As measured, B is found to have an electron mobility of 7 cm²/(V s).
As measured, VO2 (semiconducting phase, Hall) is found to have an electron mobility of 0.5 cm²/(V s).
Si (doped with 1e19 B per cm3, minority carriers, 300 K) was studied experimentally, and its electron mobility equals 100 cm²/(V s).
As measured, Si (Fd-3m, diamond, high purity, 300 K) is found to have an electron mobility of 1350 cm²/(V s).
As measured, InAs (F-43m, zincblende, donor density about 1e15 cm-3, 300 K) is found to have an electron mobility of 30000 cm²/(V s).
As measured, ZnO (film, 1.8e+20 carriers per cm³, In-doped, 4 at%, on i-ZnO layer) is found to have an electron mobility of 9.7 cm²/(V s).
As measured, GaN (film, 2.4e+17 carriers per cm³, n-type, HVPE film on sapphire, Hall, 300 K) is found to have an electron mobility of 633 cm²/(V s).
As measured, GaAs (cubic) is found to have an electron mobility of 8800 cm²/(V s).
As measured, InSb (F-43m, cubic ZnS, light-mass electrons, 300 K) is found to have an electron mobility of 78000 cm²/(V s).
As measured, InP (film, 1.7e+15 carriers per cm³, undoped, 3 um GSMBE layer, Hall, 77 K) is found to have an electron mobility of 38500 cm²/(V s).
As measured, Ga0.47In0.53As (film, 2e+15 carriers per cm³, n-type, LPE layer, 77 K) is found to have an electron mobility of 70000 cm²/(V s).
InP (film, 2.3e+16 carriers per cm³, n-type epilayer, unintentionally doped, Hall) was studied experimentally, and its electron mobility equals 3235 cm²/(V s).
InN (film, 1e+20 carriers per cm³, n-type, reactive evaporation, Hall) was studied experimentally, and its electron mobility equals 20 cm²/(V s).
As measured, GaAs (3.8e+15 carriers per cm³, n-type, undoped, 300 K) is found to have an electron mobility of 6400 cm²/(V s).
GaAs (film, 6.3e+14 carriers per cm³, Sn-doped, MBE layer on (100) GaAs, 300 K) was studied experimentally, and its electron mobility equals 8480 cm²/(V s).
As measured, GaAs (5.3e+06 carriers per cm³, semi-insulating, O-doped, single-carrier analysis, Hall, 300 K) is found to have an electron mobility of 5100 cm²/(V s).